Values from experiment

compound, source, density [g/cm³]
"PuNi5 (P6/mmm, CaZn5 type)", measured, 10.8